Experimental results

[lab-measured] S (rhombic, room temperature or 0-100 C mean): linear thermal expansion coefficient = 64 10⁻⁶/K
[lab-measured] Al23O27N5: linear thermal expansion coefficient = 5.4 10⁻⁶/K
[lab-measured] La0.9Ca0.1CrO3 (perovskite, in wet H2, oxygen content 3-delta, 320 to 1270 K): linear thermal expansion coefficient = 8.5 10⁻⁶/K
[lab-measured] AlN (ceramic, purity >99.5%, 293 to 673 K): linear thermal expansion coefficient = 4.4 10⁻⁶/K
[lab-measured] Cu (293 K): linear thermal expansion coefficient = 16.42 10⁻⁶/K
[lab-measured] InSb (F-43m, zincblende, 300 K): linear thermal expansion coefficient = 5.04 10⁻⁶/K
[lab-measured] CeN (90 to 700 K): linear thermal expansion coefficient = 30 10⁻⁶/K
[lab-measured] SiO2 (amorphous, fused quartz substrate, 298 K): linear thermal expansion coefficient = 0.49 10⁻⁶/K
[lab-measured] Cu (wire, 293 K): linear thermal expansion coefficient = 17 10⁻⁶/K
[lab-measured] Al2O3 (ceramic, 99.5% alumina, 298 K): linear thermal expansion coefficient = 6.5 10⁻⁶/K
[lab-measured] U (depleted uranium, 294 K): linear thermal expansion coefficient = 13.9 10⁻⁶/K
[lab-measured] BaGdCo1.9Ni0.1O6 (double perovskite, oxygen-deficient (O6-delta), wide-range average, may include chemical expansion, 303 to 1173 K): linear thermal expansion coefficient = 18.9 10⁻⁶/K
[lab-measured] Al0.9955Zr0.0045 (polycrystal, rapidly quenched foil, 1.5 wt% Zr, 293 K): linear thermal expansion coefficient = 21.06 10⁻⁶/K
[lab-measured] Ti3SiC2 (312 MAX phase, along c): linear thermal expansion coefficient = 9.7 10⁻⁶/K
[lab-measured] Pu (β, body-centred monoclinic, average): linear thermal expansion coefficient = 35 10⁻⁶/K
[lab-measured] UO2 (Fm-3m, fluorite, 298 K): linear thermal expansion coefficient = 9.75 10⁻⁶/K
[lab-measured] Al2O3 (ceramic, 99.5% Al2O3, 73 to 298 K): linear thermal expansion coefficient = 3.4 10⁻⁶/K
[lab-measured] SiC (ceramic, alpha, sintered, >98 wt% SiC, bulk density 3.14-3.18 g/cm3, 973 to 2273 K): linear thermal expansion coefficient = 5.32 10⁻⁶/K
[lab-measured] Cu (oxygen-free copper): linear thermal expansion coefficient = 17.6 10⁻⁶/K
[lab-measured] In2Se3 (α, in the basal plane, 290 to 470 K): linear thermal expansion coefficient = 12.4 10⁻⁶/K
[lab-measured] HfO2 (P21/c, baddeleyite type, mean coefficient on heating, labelled alpha-1000; bulk linear, not along one axis): linear thermal expansion coefficient = 7.1 10⁻⁶/K
[lab-measured] W (83 to 273 K): linear thermal expansion coefficient = 3.842 10⁻⁶/K
[lab-measured] Y2O3 (473 K): linear thermal expansion coefficient = 6.9 10⁻⁶/K
[lab-measured] SrMoO4 (I41/a, powder, scheelite, in the basal plane, 303 K): linear thermal expansion coefficient = 6.9 10⁻⁶/K
[lab-measured] K (bcc, 273 to 323 K): linear thermal expansion coefficient = 80 10⁻⁶/K
[lab-measured] GaN (P63mc, film, wurtzite, on sapphire, along c, 300 to 350 K): linear thermal expansion coefficient = 2 10⁻⁶/K
[lab-measured] ZnO (hexagonal, whisker): linear thermal expansion coefficient = 4 10⁻⁶/K
[lab-measured] Dy (α, along c, 298 K): linear thermal expansion coefficient = 15.6 10⁻⁶/K
[lab-measured] KBr (873 K): linear thermal expansion coefficient = 64.8 10⁻⁶/K
[lab-measured] Cu0.923Sn0.077 (bronze, 13.5 wt% Sn, 293 K): linear thermal expansion coefficient = 18.8 10⁻⁶/K
[lab-measured] Be13U (900 K): linear thermal expansion coefficient = 17.7 10⁻⁶/K
[lab-measured] TaB2 (along a, 300 to 1000 K): linear thermal expansion coefficient = 5.85 10⁻⁶/K